## KAlSi3O8 (orthoclase, moonstone)
Lab-measured results
birefringence: 0.005

## Na4Sn5O2S10(H2O)18 (at 589 nm)
Lab-measured results
birefringence: 0.0016

## RbBe2BO3F2 (at 200 nm)
Lab-measured results
birefringence: 0.08

## AgGaGe2Se6 (Fdd2, at 1064.2 nm, na-nc, biaxial)
Lab-measured results
birefringence: 0.11

## Na2SO4 (at 589 nm, thenardite)
Lab-measured results
birefringence: 0.015

## CaSO4(H2O)2 (at 600 nm, gypsum)
Lab-measured results
birefringence: 0.0091

## CaAl2Si2O7(OH)2(H2O) (at 589 nm, lawsonite)
Lab-measured results
birefringence: 0.019

## Ca2FeAl2(SiO4)(Si2O7)O(OH) (epidote)
Lab-measured results
birefringence: 0.045